Values from experiment

Experiment gives CaMn(OH)SiO4 (mozartite) a unit cell of a = 7.228 Å, b = 8.704 Å, c = 5.842 Å.
Experiment gives ZnSe (F-43m, B3) a unit cell of a = 5.663 Å.
Experiments find that Cu4Sn7S16 (polycrystal, rhombohedral, mechanically alloyed, spark plasma sintered at 700 C) has a unit cell of a = 7.373 Å, c = 36.026 Å.
Experiments find that NiO1.02 (bunsenite, cubic NaCl type, 50.5 at.% O, prepared at 700 C) has a unit cell of a = 4.181 Å.
Experiment gives YNi (orthorhombic) a unit cell of a = 4.11 Å, b = 5.52 Å, c = 7.13 Å.
Experiment gives Co (hcp) a unit cell of a = 2.503 Å, c = 4.061 Å.
Experiments find that Pd2ZrAl (Fm-3m, polycrystal, L2_1 Heusler) has a unit cell of a = 6.406 Å.
Experiment gives Cs2NH4GaF6 (Fm-3m, cubic Fm-3m) a unit cell of a = 9.167 Å.
Experiment gives LiNb3O8 (P21/c setting) a unit cell of a = 7.459 Å, b = 5.034 Å, c = 15.27 Å.
Experiments find that Ti(AlBr4)2 (orthorhombic) has a unit cell of a = 6.274 Å, b = 12.801 Å, c = 8.676 Å.
Experiment gives Pb10(PO4)6Cl2 (P63/m, apatite) a unit cell of c = 7.325 Å.
Experiment gives PdSe (P42/m, B34, PdS type) a unit cell of c = 6.918 Å.
Experiment gives Th3N4 (hR7) a unit cell of a = 3.871 Å, c = 27.385 Å.
Experiments find that AuMnSb (F-43m, C1_b half-Heusler, 298 K) has a unit cell of a = 6.377 Å.
Experiment gives GaN (300 K) a unit cell of a = 3.18 Å, c = 5.166 Å.
Experiments find that Mg2(UO2)(CO3)3(H2O)18 (bayleyite, synthetic) has a unit cell of a = 26.56 Å, b = 15.25 Å, c = 6.505 Å.
Experiment gives CeTm4S7 (monoclinic Y5S7 type) a unit cell of a = 12.777 Å, b = 3.813 Å, c = 11.558 Å.
Experiments find that Yb (Im-3m, β, bcc, high-temperature phase) has a unit cell of a = 4.44 Å.
Experiment gives LiI (P63/mmc, hexagonal) a unit cell of a = 4.48 Å.
Experiments find that CuH (P63mc, wurtzite) has a unit cell of a = 2.893 Å, c = 4.614 Å.
Experiment gives CeMn6Al6 a unit cell of a = 9.01 Å, c = 13.12 Å.
Experiments find that KNbO3 (perovskite (E2_1), indexed as cubic perovskite type) has a unit cell of a = 4.02 Å.
Experiment gives Zn2LiP3O10(H2O)8 a unit cell of a = 10.305 Å, b = 10.505 Å, c = 8.671 Å.
Experiment gives Xe (Fm-3m, fcc, 88 K) a unit cell of a = 6.2 Å.